Measured properties

Task: give the experimental result for Na2IrO3 (honeycomb, zigzag order).
Answer: magnetic order antiferromagnetic

Q: What magnetic order has been measured for HoPd2Si (Pnma, Fe3C type)?
A: ferromagnetic.